Measured properties

- Ca(VO)Si4O10(H2O)4 (pentagonite): unit cell (experimental) a = 10.39 Å, b = 14.05 Å, c = 8.975 Å
- GaSe: unit cell (experimental) a = 3.755 Å
- TiO2 (TiO2-II, 298 K): unit cell (experimental) b = 5.497 Å
- Ti2O3 (R-3c, D5_1): unit cell (experimental) a = 5.139 Å, c = 13.659 Å
- Rh (fcc): unit cell (experimental) a = 3.81 Å
- Tm6WO12 (R-3): unit cell (experimental) a = 9.679 Å, c = 9.23 Å
- TlBaLaCuO5 (P4/mmm): unit cell (experimental) a = 3.83 Å, c = 9.55 Å
- Pt2Ca (Fd-3m, Cu2Mg type): unit cell (experimental) a = 7.598 Å
- NaCN (pyrite-like): unit cell (experimental) a = 5.83 Å
- CuPbAsS3 (seligmanite, 298 K): unit cell (experimental) a = 8.076 Å, b = 8.737 Å, c = 7.634 Å
- TlAlF4 (H0_8 type): unit cell (experimental) a = 3.62 Å, c = 6.38 Å
- ZnO (P63mc, ceramic, wurtzite, varistor ceramic main phase, small amount of Co dissolved): unit cell (experimental) a = 3.24 Å, c = 5.19 Å